{"formula": "SnS (orthorhombic, indirect, approximate)", "source": "experimental", "band gap [eV]": 1.0}